Values from experiment

## BP (F-43m, sphalerite (L.T.))
Experimental results
microindentation hardness: 37 GPa

## NbN
Experimental results
microindentation hardness: 13.72 GPa

## NbC (1503 K)
Experimental results
microindentation hardness: 0.75 GPa

## MnO (1073 K)
Experimental results
microindentation hardness: 0.41189 GPa

## CdSnP2 (I-42d, chalcopyrite)
Experimental results
microindentation hardness: 5 GPa

## NbB2 (hexagonal)
Experimental results
microindentation hardness: 25.49 GPa

## ZnGeP2 (I-42d, chalcopyrite)
Experimental results
microindentation hardness: 8.1 GPa

## FeSi2 (β, load 0.5 N, 293 K)
Experimental results
microindentation hardness: 12.6 GPa

## Hf0.2Zr0.2Ti0.2Ta0.2Mo0.2B2 (ceramic, load 1.96 N)
Experimental results
microindentation hardness: 24.9 GPa

## ZrB (fcc)
Experimental results
microindentation hardness: 36 GPa

## AgGaTe2
Experimental results
microindentation hardness: 2.6 GPa

## TiSi (load 1.0 N, 293 K)
Experimental results
microindentation hardness: 10.39 GPa

## Ta0.2Mo0.2Zr0.2Nb0.2Ti0.2B2 (ceramic, load 1.96 N)
Experimental results
microindentation hardness: 23.7 GPa

## B4C
Experimental results
microindentation hardness: 27.46 GPa

## Ni2Si (load 0.2 N, 1273 K)
Experimental results
microindentation hardness: 1.2 GPa

## Al4SiO8 (Pbam, mullite, approximate, no anisotropy between (010) and (001), 573 K)
Experimental results
microindentation hardness: 13 GPa

## NbSi2 (film, hexagonal, 50 g load, diffusion coating)
Experimental results
microindentation hardness: 11.25 GPa

## TiSi2
Experimental results
microindentation hardness: 8.7 GPa

## VB2
Experimental results
microindentation hardness: 20.8 GPa

## CuInSe2 (I-42d, chalcopyrite)
Experimental results
microindentation hardness: 2.05 GPa

## CaCO3 (calcite)
Experimental results
microindentation hardness: 1.49 GPa

## MoB (tetragonal)
Experimental results
microindentation hardness: 15.7 GPa

## V3B2 (load 0.5 N, 298 K)
Experimental results
microindentation hardness: 22.4 GPa

## Au (gold foil)
Experimental results
microindentation hardness: 0.294 GPa

## WSi2 (tetragonal, 0.5 N load)
Experimental results
microindentation hardness: 10.74 GPa

## TaB2 (load 0.3 N, 298 K)
Experimental results
microindentation hardness: 24.5 GPa

## Si (approximate)
Experimental results
microindentation hardness: 12 GPa

## Al2O3 (ceramic, approximate, pure, 1 kg load)
Experimental results
microindentation hardness: 15 GPa

## Ta3B4 (load 0.5 N, 298 K)
Experimental results
microindentation hardness: 32.9 GPa

## W2B (tetragonal)
Experimental results
microindentation hardness: 23.5 GPa

## MoSi2 (tetragonal)
Experimental results
microindentation hardness: 12 GPa

## WB2 (load 0.3 N, 298 K)
Experimental results
microindentation hardness: 26.1 GPa